Values from experiment

Mn3.6Ga0.4N (Pm-3m, perovskite, 0 K) by measurement -> saturation moment per atom 0.057 μB
GdCo12B6 (R-3m, SrNi12B6 type, 4.2 K) by measurement -> saturation moment per atom 0.111 μB
Co0.881Mn0.119 by measurement -> saturation moment per atom 1.16 μB
Pr2Fe3Co11B (powder, extrapolated to 1/H = 0, 295 K) by measurement -> saturation moment per atom 1.48 μB
Fe (saturation moment at 0 K, 0 K) by measurement -> saturation moment per atom 2.22 μB
YCo3 (crystalline compound, 4.2 K) by measurement -> saturation moment per atom 0.38 μB
Rh2FeGe (L21 type, tetragonally distorted, in 3 kOe field, may be unsaturated, 77 K) by measurement -> saturation moment per atom 0.547 μB
Ba3Co2Fe24O41 (Z-type hexagonal ferrite, 0 K) by measurement -> saturation moment per atom 0.446 μB